formula & method & refractive index \\
\hline
KCl (at 300 nm) & experiment & 1.5455 \\
ZnSO4(H2O)6 (at 589 nm, bianchite, least principal value) & experiment & 1.462 \\
TlBr0.457I0.543 (at 579.1 nm, 318 K) & experiment & 2.62 \\
(NaH2PO3)2(H2O)5 (at 589 nm, middle principal value) & experiment & 1.4309 \\
CaF2 (at 706 nm) & experiment & 1.4317 \\
FeOOH (at 589 nm, γ, lepidocrocite, middle principal value) & experiment & 2.2 \\
Be3Al2Si6O18 (at 589 nm, beryl, flux-grown synthetic emerald, Cr-doped, in the basal plane) & experiment & 1.564 \\
Mn4As(SiO4)3OH (at 589 nm, greatest principal value) & experiment & 1.76 \\
K2PdCl4 (at 589 nm, along c) & experiment & 1.537 \\
Al2SiO5 (Pnnm, at 589 nm, andalusite, mean over directions) & experiment & 1.639 \\
K2Fe(SO4)2(H2O)6 (at 589 nm) & experiment & 1.476 \\
BaSO4 (powder, barite, pigment, single average value) & experiment & 1.64 \\
SiO2 (at 546 nm, quartz, in the basal plane, 173 K) & experiment & 1.5473 \\
ZnO (P63mc, wurtzite, one of two listed values) & experiment & 2.029 \\
ZnO (n_infinity, electronic long-wavelength limit, along c) & experiment & 1.936 \\
Se (at 560 nm, along c) & experiment & 4.4567 \\